- Be (at 800 nm, polished, near-normal incidence): reflectance (experimental) 50 %
- Co (at 1000 nm, smooth surface, 298 K): reflectance (experimental) 67 %
- Ta (at 800 nm): reflectance (experimental) 64 %
- NiAsS (at 700 nm, gersdorffite, natural mineral, polished section): reflectance (experimental) 47.3 %
- Bi (at 600 nm, native bismuth, maximum reflectance Rg of polished section): reflectance (experimental) 69 %
- Ge (at 826.6 nm): reflectance (experimental) 41.9 %
- Cu3AsSe3 (Fd-3m, at 620 nm, mgriite): reflectance (experimental) 26.8 %
- CaMg(CO3)2 (at 22000 nm, dolomite, in the basal plane): reflectance (experimental) 13.4 %